Laboratory data

composition, source, linear thermal expansion coefficient [10⁻⁶/K]
Si (150 K), measured, 0.5
Cr (polycrystal), measured, 6.8
"Pu (ε, 800 K)", measured, 26
"BeO (average over axes, (2a+c)/3, 301 to 525 K)", measured, 6.8
"Ta0.901W0.099 (well-annealed alloy, provisional values, 2200 K)", measured, 9.4
"Ti (polycrystal, commercial purity, ASTM grade 1, 273 to 573 K)", measured, 9.2
LiH (100 K), measured, 7.6
Cu0.972Sn0.028 (772 K), measured, 20